Laboratory data

In the laboratory, Ni (chemical interdiffusion, 0-0.17 mol% Al, for Al, 1073 to 1243 K) shows a diffusion prefactor D0 of 1.1 cm²/s. In the laboratory, SiO2 (amorphous, for B) shows a diffusion prefactor D0 of 0.052 cm²/s. According to lab measurements, W (polycrystal, for U, 1973 to 2473 K) has a diffusion prefactor D0 of 0.002 cm²/s. According to lab measurements, Mo (for W, 2173 to 2541 K) has a diffusion prefactor D0 of 3.6 cm²/s. In the laboratory, SiO2 (amorphous, film, wet oxide, implanted B, for B, 1323 to 1473 K) shows a diffusion prefactor D0 of 2178 cm²/s. In the laboratory, W (polycrystal, for C, 1473 to 1873 K) shows a diffusion prefactor D0 of 0.00891 cm²/s. According to lab measurements, AlSb (for Zn) has a diffusion prefactor D0 of 0.33 cm²/s. According to lab measurements, Ag0.9929Pb0.0071 (for Ag, 923 to 1123 K) has a diffusion prefactor D0 of 0.89 cm²/s. In the laboratory, GaAs (high arsenic pressure, for S) shows a diffusion prefactor D0 of 0.0185 cm²/s. In the laboratory, Fe (Fm-3m, polycrystal, γ, for S, 1473 to 1623 K) shows a diffusion prefactor D0 of 1.35 cm²/s. According to lab measurements, CoO (for S, 1273 to 1363 K) has a diffusion prefactor D0 of 0.005 cm²/s. In the laboratory, Sb (for Sb) shows a diffusion prefactor D0 of 1.05 cm²/s. In the laboratory, InAs (for Ag, 873 to 1123 K) shows a diffusion prefactor D0 of 0.00073 cm²/s. According to lab measurements, Fe0.9912Mo0.0088 (polycrystal, paramagnetic range, for Fe, 953 to 1173 K) has a diffusion prefactor D0 of 28.5 cm²/s. According to lab measurements, SrMnO2.54 (cubic, oxygen-deficient SrMnO3-y, start composition O2.54-2.57, chemical diffusion during reoxidation, for O, 493 to 773 K) has a diffusion prefactor D0 of 0.0072 cm²/s. In the laboratory, Mo (chemical diffusion, for N, 1573 to 2273 K) shows a diffusion prefactor D0 of 0.0043 cm²/s. In the laboratory, Ni (for H, 433 to 773 K) shows a diffusion prefactor D0 of 0.0107 cm²/s. According to lab measurements, Ce (polycrystal, δ, for La, 998 to 1048 K) has a diffusion prefactor D0 of 0.038 cm²/s. According to lab measurements, Cu (polycrystal, for Ni, 893 to 1353 K) has a diffusion prefactor D0 of 1.1 cm²/s. In the laboratory, Ti (Im-3m, β (bcc), low-temperature range of non-Arrhenius data, for Mo, 1173 to 1523 K) shows a diffusion prefactor D0 of 0.008 cm²/s. According to lab measurements, Fe (Fm-3m, γ, fcc, for Mn) has a diffusion prefactor D0 of 0.16 cm²/s. In the laboratory, Nb (dilute hydrogen limit, above 250 K, for H) shows a diffusion prefactor D0 of 0.00036 cm²/s. According to lab measurements, Y (α, hexagonal, for Y, in the basal plane, 1173 to 1573 K) has a diffusion prefactor D0 of 5.2 cm²/s. According to lab measurements, Sn (for Cd, in the basal plane, 463 to 498 K) has a diffusion prefactor D0 of 120 cm²/s. In the laboratory, Fe2Al (A2/B2, approximate composition, for Zn) shows a diffusion prefactor D0 of 43 cm²/s. According to lab measurements, Tl (polycrystal, beta, for Au, 503 to 583 K) has a diffusion prefactor D0 of 0.00052 cm²/s. In the laboratory, ZnSe (for Zn, 1033 to 1423 K) shows a diffusion prefactor D0 of 9.8 cm²/s. According to lab measurements, Ni64Zr36 (amorphous, for Au) has a diffusion prefactor D0 of 0.01 cm²/s. In the laboratory, InAs (for Cd, 900 to 1200 K) shows a diffusion prefactor D0 of 0.0006 cm²/s. In the laboratory, Si (singly negative vacancy component, for Sb) shows a diffusion prefactor D0 of 15 cm²/s. In the laboratory, Si (positive vacancy component, for B) shows a diffusion prefactor D0 of 0.76 cm²/s. In the laboratory, Ge (interstitial solute, for Fe) shows a diffusion prefactor D0 of 0.13 cm²/s.